Experimental results

formula, source, defect level below the conduction band [eV]
"Lu3Al5O12 (garnet, electron trap, thermal depth, Ce-doped, 187 K TSL peak, for Lu antisite on Al site)", measured, 0.47
"SiC (P63mc, 4H, 0/- transition, hexagonal site, donor-like, semi-insulating, for hydrogenated carbon vacancy)", measured, 1.36
"Si (donor, neutral interstitial Fe, 0/+, lowest of three series (Fe+ core in ground level), for Fe)", measured, 0.78873
"Si (donor, for Na)", measured, 0.0315
"SiC (4H, Z1/2 centre, (2-/0) transition, negative-U, for C vacancy)", measured, 0.63
"Si (acceptor, for oxygen-vacancy pair)", measured, 0.16
"Si (V-related level, for V)", measured, 0.5
"GaP (deep donor on P site, neutral donor, for O, 1.6 K)", measured, 0.895
"Ge (acceptor, third gold level Au(3), for Au)", measured, 0.19
"Si (acceptor E2 level, n-type P-doped, plastically deformed 1.4%, for dislocation)", measured, 0.4
"Si (double donor, (+/++) level, emission energy, average over donor family, for oxygen thermal donor)", measured, 0.15
"Si (acceptor (-/0), activation enthalpy, n-type, for NiH2 complex)", measured, 0.6